Values from experiment

Task: give the experimental result for ZrSiO4 (zircon, along c, 298 K).
Answer: thermal conductivity 4.8 W/(m K)

Q: What thermal conductivity has been measured for Mo (near room temperature)?
A: 138 W/(m K).

Task: give the experimental result for Ag0.809In0.142Cd0.049 (fcc, 298 K).
Answer: thermal conductivity 56.5 W/(m K)

Q: What thermal conductivity has been measured for Mn3O4 (ceramic, bulk density 4.21 g/cm3, 366.5 K)?
A: 6.58 W/(m K).